- NaCl (halite): pressure derivative of the bulk modulus (measured) 4.9
- Si (298 K): pressure derivative of the bulk modulus (measured) 4.9
- TiH2: pressure derivative of the bulk modulus (measured) 3.3
- (Mg0.91Fe0.09)2SiO4 (Fd-3m, ringwoodite, isothermal, K0 fixed at 187 GPa, Shim gold pressure scale, 300 K): pressure derivative of the bulk modulus (measured) 3.9
- AgCl (cerargyrite, isothermal): pressure derivative of the bulk modulus (measured) 6
- Fe2SiO4 (olivine, isothermal): pressure derivative of the bulk modulus (measured) 5.2
- EuMnO3 (Pnma, powder, orthorhombic distorted perovskite, Birch-Murnaghan fit to 54.4 GPa, 298 K): pressure derivative of the bulk modulus (measured) 3.7
- SiO2 (amorphous, isothermal, 298 K): pressure derivative of the bulk modulus (measured) -5.89
- Sr: pressure derivative of the bulk modulus (measured) 2.47
- LiBr: pressure derivative of the bulk modulus (measured) 3.5
- CaO (Fm-3m, rock salt, adiabatic modulus, 298 K): pressure derivative of the bulk modulus (measured) 5.9
- NaF (298 K): pressure derivative of the bulk modulus (measured) 5.2